- TaSi2 (P6222, at 12398 nm, C40, along c): extinction coefficient (experimental) 17.934
- Ag (at 589 nm): extinction coefficient (experimental) 3.67
- Si (at 15380 nm): extinction coefficient (experimental) 0.000152